Values from experiment

| composition | extinction coefficient, measured |
|---|---|
| In0.53Al0.11Ga0.36As (film, at 632.8 nm) | 0.332 |
| Zn (at 468 nm, 298 K) | 3.485 |
| Fe (at 633 nm) | 3.3 |
| CsK2Sb (at 532 nm) | 0.992 |
| Al (at 950 nm) | 8.5 |
| BeO (ceramic, at 2.5e+06 nm) | 0.001 |
| Pt (film, at 500 nm) | 4.1 |
| SiO2 (amorphous, at 9166 nm, vitreous silica, at 1091 cm-1, peak of k in Si-O-Si stretch band) | 2.56 |
| GaAs (at 532 nm) | 0.34 |
| Sb (at 10000 nm, along c) | 7.4673 |
| Al2O3 (R-3c, at 7143 nm, corundum, in the basal plane, 298 K) | 0.0036 |
| Al2O3 (R-3c, at 10990 nm, corundum, in the basal plane, 298 K) | 0.224 |
| Ni (at 539.1 nm) | 3.19 |
| Si (at 13 nm) | 0.002 |
| Re (at 633 nm, along c) | 2.96 |
| Mg2Si (at 25.1 nm, near absorption edge, low-absorption side) | 0.0074 |
| Cr (at 564 nm) | 4.4 |
| Si (at 590.4 nm) | 0.03 |
| GaAs (at 488 nm, 298 K) | 0.48 |
| Ni2Si (film, at 400 nm, polycrystalline film) | 1.652 |
| PtSi (film, at 1550 nm, polycrystalline film) | 4.7 |
| Ge (Fd-3m, at 413.3 nm, diamond) | 2.145 |
| Ag (at 633 nm) | 4.2768 |
| Pt (at 10000 nm) | 41 |
| V (at 124 nm) | 0.74 |
| Al (film, at 220 nm, evaporated opaque film) | 2.35 |
| Fe3O4 (at 590 nm) | 0.51 |
| SiO2 (amorphous, at 10600 nm, 298 K) | 0.09 |
| KCl (at 124 nm) | 0.38 |
| SiO (at 488 nm) | 0.05 |
| Ag (at 580 nm) | 3.9335 |
| GaAs (at 400 nm, 300 K) | 2.137 |